Experimental results

- Rh (from infrared Drude fit): plasma energy (measured) 4.16 eV
- KC24 (unscreened, graphite intercalation compound): plasma energy (measured) 3.48 eV
- Au: plasma energy (measured) 9 eV
- UBe13 (free-carrier plasma energy): plasma energy (measured) 5.9 eV
- La0.7Ca0.3MnO2.96 (film, Drude fit, ferromagnetic metallic phase, oxygen deficiency about 0.04, 20 K): plasma energy (measured) 1.46 eV
- Sr2Ca12Cu24O41 (approximate, Drude weight below 60 meV only, along c): plasma energy (measured) 0.2 eV
- TiN: plasma energy (measured) 7 eV
- Ta: plasma energy (measured) 6.2 eV
- Pd: plasma energy (measured) 5.5 eV
- La1.85Sr0.15CuO4 (300 K): plasma energy (measured) 2.6 eV
- Ni: plasma energy (measured) 4.9 eV
- Ag (Drude fit to measured dielectric function): plasma energy (measured) 9.17 eV